compound, source, refractive index
"Na2BaTi2(Si2O7)2 (Ima2, at 589 nm, batisite, least principal value)", lab-measured, 1.727
"Cu0.38Ni0.62 (at 589.3 nm, composition converted from 60 vol% Ni)", lab-measured, 2.12
"(PbMg0.3333Nb0.6667O3)0.65(PbTiO3)0.35 (at 633 nm, in the basal plane, 353 K)", lab-measured, 2.614
"MgSO3(H2O)3 (at 589 nm, orthorhombic, least principal value)", lab-measured, 1.552
"Al2Si2O5(OH)4 (at 589 nm, kaolinite, greatest principal value)", lab-measured, 1.57
"SiO2 (at 589 nm, low quartz (trigonal), in the basal plane)", lab-measured, 1.544
"NH4H2PO4 (at 200 nm, in air, in the basal plane)", lab-measured, 1.648
"Al2SiO4F2 (at 589.3 nm, topaz, middle principal value)", lab-measured, 1.6181
(NPCl2)5 (middle principal value), lab-measured, 1.644
"NaF (film, at 550 nm)", lab-measured, 1.3
"Cu(IO3)2 (at 589 nm, γ, least principal value)", lab-measured, 1.89
"Ge (low-loss region, rounded)", lab-measured, 4
"NaKZrSi3O9(H2O)2 (Pna21, at 589 nm, georgechaoite, least principal value)", lab-measured, 1.578
"MgF2 (at 589 nm, sellaite, along c)", lab-measured, 1.39
"Co3(AsO4)2(H2O)8 (C2/m, at 589 nm, erythrite, natural mineral, middle principal value)", lab-measured, 1.663
"BAs (F-43m, zincblende, 298 K)", lab-measured, 3.29